{"formula": "Ag (for Cu, 699 to 897 K)", "source": "experimental", "activation energy of diffusion [kJ/mol]": 164}
{"formula": "Y (polycrystal, α, for Zr, 1273 to 1573 K)", "source": "experimental", "activation energy of diffusion [kJ/mol]": 159}
{"formula": "Ni3Al (Pm-3m, L1_2, for Ga)", "source": "experimental", "activation energy of diffusion [kJ/mol]": 363}
{"formula": "Fe (for Hf, 1348 to 1613 K)", "source": "experimental", "activation energy of diffusion [kJ/mol]": 473}